Values from experiment

[experimental] Na2SO4(H2O)10 (Glauber's salt): melting point = 32.4 °C
[experimental] Ca7V4O17: melting point = 1100 °C
[experimental] SOF2: melting point = -129.5 °C
[experimental] P4Se3: melting point = 245 °C
[experimental] AgCl0.5Br0.5 (cubic): melting point = 418 °C
[experimental] Mg (99.97% pure, extruded, rolled or forged): melting point = 650 °C
[experimental] W5Si3 (I4/mcm, tetragonal, congruent, approximate): melting point = 2370 °C
[experimental] LiNbO3 (congruent melt composition, 49% Li2O): melting point = 1240 °C
[experimental] TiC0.79 (approximate, 16.5 wt% C): melting point = 3080 °C
[experimental] V2O5 (orthorhombic): melting point = 674 °C
[experimental] Rb8Hg4(Se2)2(PSe4)4 (tetragonal, incongruent): melting point = 413 °C
[experimental] VO2: melting point = 1550 °C